Laboratory data

## Mn0.61Zn0.35Fe2.04O4 (Fd-3m, spinel, 400 K)
Measured results
saturation magnetisation: 0.16 T